Experimental results

Measurements on Ge (lattice part) yield a thermal conductivity of 0.6 W/(cm K).

By experiment, one obtains for C (Fd-3m, diamond, Type I, 100 K) a thermal conductivity of 29.7 W/(cm K).